InSe (γ, along c) | experimental | hole mass 0.17 m_e
Si (smallest effective mass) | experimental | hole mass 0.16 m_e